Measured properties

Cu3SnS4 (film, tetragonal, spray pyrolysis film, optical absorption) was studied experimentally, and its optical gap equals 1.35 eV.

Nb2O5 (amorphous, powder, from absorption edge at 374 nm, UV-Vis diffuse reflectance) was studied experimentally, and its optical gap equals 3.4 eV.

As measured, Y2O3 is found to have an optical gap of 5.6 eV.

C (amorphous, film, 2000 eV C+ implanted, fluence 1e19, 0.02 H per C, from eps_i^0.5 plot, lower than usual Tauc gap, ellipsometry) was studied experimentally, and its optical gap equals 0.5 eV.

As measured, Na2Ti3O7 (pristine, undoped, UV-vis diffuse reflectance) is found to have an optical gap of 3.7 eV.

As measured, GaAs (amorphous, film, hydrogenated, glow discharge, optical absorption, 298 K) is found to have an optical gap of 1.34 eV.

As measured, SnS2 (film, hexagonal, direct, sulphurised at 500 C, optical absorption) is found to have an optical gap of 2.45 eV.